{"formula": "LiCl (Fm-3m, rock salt, Hill average of measured single-crystal constants, 300 K)", "source": "lab-measured", "longitudinal speed of sound [km/s]": 5.17}
{"formula": "Zn (polycrystal, 293 K)", "source": "lab-measured", "longitudinal speed of sound [km/s]": 4.17}